Q: What density has been measured for Na2Fe(SO4)2(OH)(H2O)3 (sideronatrite)?
A: 2.28 g/cm³.

Task: give the experimental result for Hg0.6Tl0.4Ba2Ca2Cu3O8 (ceramic, Hg-1223, tetragonal, X-ray density, nominal composition, excess oxygen).
Answer: density 6.21 g/cm³

Q: What density has been measured for BeMg3Al8O16 (taaffeite, natural gem, given as specific gravity)?
A: 3.61 g/cm³.

Task: give the experimental result for K (specific gravity 60/60 F, 289 K).
Answer: density 0.86 g/cm³

Task: give the experimental result for Cs4CaV10O28(H2O)12.
Answer: density 2.79 g/cm³

Q: What density has been measured for Cu6As (algodonite)?
A: 8.38 g/cm³.

Q: What density has been measured for Ca10.01(PO4)6.03(OH)0.32(CO3)0.81 (A-type carbonate apatite)?
A: 3.16 g/cm³.

Q: What density has been measured for NaF (villiaumite, cubic)?
A: 2.79 g/cm³.

Q: What density has been measured for EuNi2P2 (I4/mmm, ThCr2Si2 type, X-ray density)?
A: 7.49 g/cm³.

Task: give the experimental result for SiC (ceramic, hot pressed).
Answer: density 3.21 g/cm³

Q: What density has been measured for HfO2 (film, monoclinic, ALD film, 78.8 nm thick, mainly monoclinic)?
A: 9.68 g/cm³.

Task: give the experimental result for AlSi5N7O (β, calculated from lattice parameters).
Answer: density 3.152 g/cm³

Q: What density has been measured for KSr2Nb5O15 (tetragonal tungsten bronze)?
A: 5 g/cm³.

Q: What density has been measured for FeAsS (arsenopyrite, average for natural mineral samples)?
A: 6.1 g/cm³.

Task: give the experimental result for NaAlSi3O8 (albite, 298 K).
Answer: density 2.61 g/cm³

Task: give the experimental result for (NH4)3Dy(SO3)3(H2O) (β).
Answer: density 2.65 g/cm³

Task: give the experimental result for CaAl2Si2O7(OH)2(H2O) (Cmcm, lawsonite, given as specific gravity).
Answer: density 3.09 g/cm³

Task: give the experimental result for MnPtCl6(H2O)6 (trigonal).
Answer: density 2.692 g/cm³

Task: give the experimental result for Cu0.903Zn0.097 (10 wt% Zn).
Answer: density 8.79 g/cm³

Q: What density has been measured for ZnFe2O4 (Fd-3m, spinel)?
A: 5.35 g/cm³.

Task: give the experimental result for AgCuSe (orthorhombic, phase coexisting with Cu2Se in Ag0.4Cu1.6Se crystal, 293 K).
Answer: density 7.909 g/cm³

Q: What density has been measured for CrSO4(H2O)7?
A: 1.7 g/cm³.

Q: What density has been measured for K2S2O6 (trigonal)?
A: 2.278 g/cm³.

Q: What density has been measured for Al2Si2O5(OH)4 (kaolinite)?
A: 2.64 g/cm³.